Reported measurements

## Be2PO4(OH)(H2O)4 (moraesite)
Measured results
monoclinic angle β: 97.9 °

## Na3BiO4 (α, monoclinic)
Measured results
monoclinic angle β: 109.8 °

## BaCdVF7 (BaMnGaF7 type)
Measured results
monoclinic angle β: 91.5 °

## BaSr2Mn2Si4O14 (taikanite)
Measured results
monoclinic angle β: 93.25 °

## K4Nb6Cl18
Measured results
monoclinic angle β: 115 °

## Ge(TeO3)2 (monoclinic)
Measured results
monoclinic angle β: 91.66 °

## ZrO2 (monoclinic, 298 K)
Measured results
monoclinic angle β: 99.194 °

## SrAl2O4 (monoclinic, stuffed tridymite type)
Measured results
monoclinic angle β: 93.42 °

## Ce(SeO3)2
Measured results
monoclinic angle β: 107 °

## KMnF4 (TlAlF4-related, P2_1/a setting)
Measured results
monoclinic angle β: 90.74 °

## InCl3
Measured results
monoclinic angle β: 111 °

## Na2Mn2Fe(PO4)3 (alluaudite type)
Measured results
monoclinic angle β: 114.56 °